Measured properties

## MnO (fcc, 298 K)
Experimental results
unit cell: a = 4.446 Å

## Na8Al6Si6O24Cl2 (P-43n, sodalite)
Experimental results
unit cell: a = 8.85 Å

## Bi2Pr2Ti3O12 (I4/mmm, Aurivillius)
Experimental results
unit cell: a = 3.81 Å, c = 32.814 Å

## GeS (orthorhombic)
Experimental results
unit cell: a = 4.29 Å, b = 10.42 Å

## MgNB9 (trigonal)
Experimental results
unit cell: a = 5.496 Å, c = 20.087 Å

## Te2Rh3 (oC20)
Experimental results
unit cell: a = 3.697 Å, b = 12.446 Å, c = 7.694 Å

## Co3C (orthorhombic)
Experimental results
unit cell: a = 4.516 Å, b = 5.077 Å, c = 6.727 Å

## YPO4 (I41/amd, xenotime, natural mineral)
Experimental results
unit cell: a = 6.88 Å, c = 6.03 Å